## P (red, to black phosphorus, hydrostatic, without shear)
Lab-measured results
transition pressure: 80 kbar

## KBr
Lab-measured results
transition pressure: 18 kbar

## CeP (Fm-3m, rocksalt (B1), isostructural to B1 with delocalized Ce 4f)
Lab-measured results
transition pressure: 55 kbar

## GaP (F-43m, zincblende, to high-pressure phase, on increasing pressure, 298 K)
Lab-measured results
transition pressure: 220 kbar

## CsMgF3 (9R, to 6H, 973 K)
Lab-measured results
transition pressure: 40 kbar

## Hg0.85Cd0.15Te (F-43m, zincblende, structural transition from zincblende, approximate)
Lab-measured results
transition pressure: 16 kbar

## FeGeO3 (pyroxene, decomposes to Fe2GeO4 spinel + GeO2 rutile, approximate, 973 K)
Lab-measured results
transition pressure: 10 kbar

## Ce (α, to α' phase, stated as existing above this pressure, 298 K)
Lab-measured results
transition pressure: 50 kbar

## ZnSe (to metallic phase, increasing pressure, preliminary, specimen purity unclear)
Lab-measured results
transition pressure: 139 kbar

## SmS (black, to golden mixed-valent phase, approximate, 298 K)
Lab-measured results
transition pressure: 7 kbar

## Co2SiO4 (Pnma, olivine, to spinel, 1073 K)
Lab-measured results
transition pressure: 63 kbar

## NH4I (298 K)
Lab-measured results
transition pressure: 0.5 kbar

## Sm4Bi3 (I-43d, polycrystal, anti-Th3P4 type, breakdown of anti-Th3P4 structure, second transition on compression, approximate, 298 K)
Lab-measured results
transition pressure: 100 kbar

## H2O (ice II, to ice III, 249 K)
Lab-measured results
transition pressure: 3.4 kbar

## Bi (monoclinic, to tetragonal)
Lab-measured results
transition pressure: 27 kbar

## CeP (Fm-3m, B1, to B1 with delocalized f electrons (isostructural))
Lab-measured results
transition pressure: 90 kbar